Experiments find that Se (A8, for Se-Se, 298 K) has a bond length of 2.374 Å. Experiments find that S (α-S (orthorhombic S8), for S-S) has a bond length of 2.05 Å. Experiment gives Ru (shorter of two near-neighbour distances, for Ru-Ru) a bond length of 2.65 Å. Experiment gives Ca6.4(H0.6Si2O7)2(OH)2 (killalaite, average over Ca coordination polyhedra, for Ca-O) a bond length of 2.434 Å. Experiment gives HgCl(SCN) (orthorhombic, for Hg-Cl) a bond length of 2.29 Å. Experiment gives Ti (for Ti-Ti) a bond length of 2.92 Å. Experiments find that AlF3 (rhombohedral, first Al site, for Al-F) has a bond length of 1.794 Å. Experiments find that Ba3C60 (Pm-3n, powder, A15, for Ba-C) has a bond length of 2.98 Å. Experiments find that HgO (orthorhombic, for Hg-O) has a bond length of 2.01 Å. Experiment gives Ba6Ti17O40 (C2/c, average around Ti(4) site, for Ti-O) a bond length of 1.977 Å. Experiment gives LiBH4 (P63mc, hexagonal P63mc, three short contacts in basal plane, for Li-B, 535 K) a bond length of 2.55 Å. Experiments find that Mn3GaC (polycrystal, cubic antiperovskite, antiferromagnetic state, for Mn-Ga, 80 K) has a bond length of 2.735 Å. Experiments find that PtAs2 (pyrite type, for Pt-As, 298 K) has a bond length of 2.494 Å. Experiment gives Tl (to 6 neighbours in adjacent layers, for Tl-Tl, 298 K) a bond length of 3.408 Å. Experiment gives KZr2(PO4)3 (6-fold Zr, for Zr-O) a bond length of 2.06 Å. Experiments find that Cs2MnCl4(H2O)2 (mean of 2 O, for Cs-O) has a bond length of 3.59 Å. Experiment gives BaO (six-coordinate structure, for Ba-O) a bond length of 2.76 Å. Experiments find that PbCl2 (PbCl2 type, mean over 9 neighbours, for Pb-Cl) has a bond length of 3.14 Å. Experiment gives ZnF2(Pb5(CrO4)3SiO4)2 (P-1, hemihedrite, Cr(2)-O(5), for Cr-O) a bond length of 1.69 Å. Experiments find that VO2 (Pnma, paramontroseite, shortest V-O distance in distorted octahedron, for V-O) has a bond length of 1.88 Å. Experiment gives ZnS (P63mc, wurtzite, to the one neighbour along the axis, for Zn-S, along c) a bond length of 2.36 Å. Experiment gives ZnS (F-43m, sphalerite (B3), for Zn-S) a bond length of 2.342 Å. Experiments find that Mn2GeO4 (Pbam, delta, Sr2PbO4 type, average over octahedron, for Ge-O) has a bond length of 1.95 Å. Experiment gives CaCoO3 (Pm-3m, cubic perovskite, for Co-O) a bond length of 1.867 Å.